- S (273 K): thermal conductivity (measured) 0.29 W/(m K)
- TiC (Fm-3m, NaCl type): thermal conductivity (measured) 17.17 W/(m K)
- CaO (cubic, 373 K): thermal conductivity (measured) 13.94 W/(m K)
- Mg2SiO4 (ceramic, forsterite, corrected to zero porosity, 373 K): thermal conductivity (measured) 5.376 W/(m K)
- SiC (1e+19 carriers per cm³, 6H, n-type, N-doped, in the basal plane, 293 K): thermal conductivity (measured) 295 W/(m K)
- ZrB2 (ceramic, sample density 5.49 g/cm3, 523 K): thermal conductivity (measured) 55 W/(m K)
- SiO2 (amorphous, fused silica, 473 K): thermal conductivity (measured) 1.6 W/(m K)
- BeO (ceramic, high-conductivity ceramic, 298 K): thermal conductivity (measured) 310 W/(m K)
- Al6Si2O13 (ceramic, mullite, 1273 K): thermal conductivity (measured) 4.18 W/(m K)
- Zr (P63/mmc, alpha, hcp, 573 K): thermal conductivity (measured) 18.8 W/(m K)
- Ni (1273 K): thermal conductivity (measured) 77.6 W/(m K)
- Ge (300 K): thermal conductivity (measured) 57.7 W/(m K)
- TiN0.99 (300 K): thermal conductivity (measured) 27.4 W/(m K)
- Gd3Ga5O12 (Nd-doped, 1-3%): thermal conductivity (measured) 6.4 W/(m K)
- ZnS: thermal conductivity (measured) 19 W/(m K)
- LiLuF4 (along c, 298 K): thermal conductivity (measured) 6.3 W/(m K)
- Si3N4 (ceramic, sintered, mean over range, 293 to 1273 K): thermal conductivity (measured) 17.2 W/(m K)
- La2CaB10O19 (along [100]): thermal conductivity (measured) 5.55 W/(m K)
- Y (polycrystal, 1000 K): thermal conductivity (measured) 25 W/(m K)
- PbTe (cubic, 300 K): thermal conductivity (measured) 2.3 W/(m K)
- H2O (ice, 213 K): thermal conductivity (measured) 2.92 W/(m K)
- Ta (superconducting state; typical value, depends on purity and specimen size, 0.4 K): thermal conductivity (measured) 0.9 W/(m K)
- ThB6 (Pm-3m, CaB6 type): thermal conductivity (measured) 44.8 W/(m K)
- Au (298 K): thermal conductivity (measured) 301 W/(m K)